Experimental results

When Cr2P6O18 is measured, the unit cell is a = 8.311 Å, b = 15.221 Å, c = 6.22 Å.
Researchers measured LiCo0.5Mn0.5O2 (LiFeO2 type (NaCl superstructure or random)) and found that its unit cell is a = 4.15 Å.
Researchers measured NiRb(PO3)3 (R3, rhombohedral) and found that its unit cell is a = 10.161 Å, c = 7.138 Å.
Researchers measured Ta4Co2N (Fd-3m, eta (filled Ti2Ni type)) and found that its unit cell is a = 11.53 Å.
When GeFe2O4 (Fd-3m, brunogeierite) is measured, the unit cell is a = 8.409 Å.
Researchers measured La(Zn0.5Ru0.5)O3 (perovskite) and found that its unit cell is a = 7.97 Å.
Researchers measured HoH3 (hexagonal, H/M 2.9-3.0) and found that its unit cell is c = 6.56 Å.
Researchers measured Y2S3 (Sb2S3 type) and found that its unit cell is a = 10.602 Å, b = 3.858 Å, c = 10.436 Å.